Experimental results

- GaAs (dopant concentration 1e18 cm-3, drift, 300 K): electron mobility (experimental) 2400 cm²/(V s)